Values from experiment

composition	density (measured) [kg/m³]
CuCr2O4	5400
Au (fcc, solid at the melting point)	18300